| Compound | E_g (eV) |
|---|---|
| TaAl3 | 0 |
| AlAu4 | 0 |